Values from experiment

As measured, P (2s (L1), for P) is found to have a core-level binding energy of 189 eV.
As measured, CaSO4 (2p3/2, for Ca) is found to have a core-level binding energy of 347.6 eV.